Laboratory data

- Li5La3Ta2O12 (garnet, for Li): activation energy of ionic conduction (measured) 0.56 eV
- Th0.8Y0.4O2.2 (for O): activation energy of ionic conduction (measured) 1.05 eV
- LiI(H2O) (polycrystal, for Li, 298 to 393 K): activation energy of ionic conduction (measured) 0.6 eV
- FeH(SO4)2(H2O)4 (I, for H): activation energy of ionic conduction (measured) 0.19 eV
- Ce0.77Sm0.23O1.885 (Fm-3m, ceramic, fluorite, for O): activation energy of ionic conduction (measured) 1.04 eV
- MgO (undoped, for Mg, 1373 to 1578 K): activation energy of ionic conduction (measured) 2.2 eV
- Ce0.8Nd0.2O1.9 (ceramic, approximate, grain interior, same value given for 10 and 20 mol% Nd, for O, 723 to 973 K): activation energy of ionic conduction (measured) 0.7 eV
- NaF (intrinsic, high-temperature region, for Na): activation energy of ionic conduction (measured) 2.25 eV
- (ZrO2)0.9(Sc2O3)0.1 (for O): activation energy of ionic conduction (measured) 0.65 eV
- NH4Sn2F5 (KSn2F5 type, for F): activation energy of ionic conduction (measured) 0.35 eV
- La9NdSi6O27 (P63/m, ceramic, apatite, total conductivity including grain boundaries, from sigma*T Arrhenius fit, for O): activation energy of ionic conduction (measured) 0.79 eV
- Li2.9PO3.3N0.46 (amorphous, for Li): activation energy of ionic conduction (measured) 0.55 eV